{"formula": "Ca3Sb2 (298 K)", "source": "lab-measured", "formation enthalpy [kcal/mol]": -174}
{"formula": "UN (Fm-3m, NaCl type, 298 K)", "source": "lab-measured", "formation enthalpy [kcal/mol]": -70.7}
{"formula": "AgCN (298 K)", "source": "lab-measured", "formation enthalpy [kcal/mol]": 33.8}
{"formula": "CaCN2 (298 K)", "source": "lab-measured", "formation enthalpy [kcal/mol]": -84}
{"formula": "ThOCl2 (298 K)", "source": "lab-measured", "formation enthalpy [kcal/mol]": -296.1}
{"formula": "TiCl3", "source": "lab-measured", "formation enthalpy [kcal/mol]": -170}
{"formula": "Li2SO4 (β)", "source": "lab-measured", "formation enthalpy [kcal/mol]": -343.1}
{"formula": "Hg8Na7 (298 K)", "source": "lab-measured", "formation enthalpy [kcal/mol]": -84.4}
{"formula": "ZrO2 (monoclinic, 298 K)", "source": "lab-measured", "formation enthalpy [kcal/mol]": -262.3}
{"formula": "Bi2O3 (α, monoclinic, 298 K)", "source": "lab-measured", "formation enthalpy [kcal/mol]": -137.9}
{"formula": "Co2As (298 K)", "source": "lab-measured", "formation enthalpy [kcal/mol]": -13.5}
{"formula": "Rh2O", "source": "lab-measured", "formation enthalpy [kcal/mol]": -21}
{"formula": "AgCl", "source": "lab-measured", "formation enthalpy [kcal/mol]": -29}
{"formula": "Al(OH)3 (298 K)", "source": "lab-measured", "formation enthalpy [kcal/mol]": -307}
{"formula": "PbB2O4 (298 K)", "source": "lab-measured", "formation enthalpy [kcal/mol]": -372}
{"formula": "NbFe2 (298 K)", "source": "lab-measured", "formation enthalpy [kcal/mol]": -14.7}
{"formula": "Cd(N3)2 (298 K)", "source": "lab-measured", "formation enthalpy [kcal/mol]": 108}
{"formula": "(NH4)2SiF6 (hexagonal, 298 K)", "source": "lab-measured", "formation enthalpy [kcal/mol]": -640.94}
{"formula": "VF4 (298 K)", "source": "lab-measured", "formation enthalpy [kcal/mol]": -335.4}
{"formula": "TiO2 (crystalline, 291 K)", "source": "lab-measured", "formation enthalpy [kcal/mol]": -218}
{"formula": "Mn(OH)3 (precipitated, 298 K)", "source": "lab-measured", "formation enthalpy [kcal/mol]": -212}
{"formula": "Al2O3(H2O)3 (β-Al2O3·3H2O, 298 K)", "source": "lab-measured", "formation enthalpy [kcal/mol]": -609.4}
{"formula": "In2Se3 (SOL-A, 298 K)", "source": "lab-measured", "formation enthalpy [kcal/mol]": -78}
{"formula": "KAlSi3O8 (microcline, 298 K)", "source": "lab-measured", "formation enthalpy [kcal/mol]": -946.3}
{"formula": "NH3OHNO3 (solid, 298.16 K)", "source": "lab-measured", "formation enthalpy [kcal/mol]": -86.3}
{"formula": "Ni3P (298 K)", "source": "lab-measured", "formation enthalpy [kcal/mol]": -52.4}
{"formula": "FeBr2 (CdI2 type (I), 298 K)", "source": "lab-measured", "formation enthalpy [kcal/mol]": -59.5}
{"formula": "BaI2(SO2)4 (298 K)", "source": "lab-measured", "formation enthalpy [kcal/mol]": -470.2}
{"formula": "SnO", "source": "lab-measured", "formation enthalpy [kcal/mol]": -70.7}
{"formula": "MgO (microcrystalline, 298 K)", "source": "lab-measured", "formation enthalpy [kcal/mol]": -142.92}
{"formula": "As4S4 (realgar, 298 K)", "source": "lab-measured", "formation enthalpy [kcal/mol]": -33.533}
{"formula": "HClO4(H2O) (solid, 298 K)", "source": "lab-measured", "formation enthalpy [kcal/mol]": -92.1}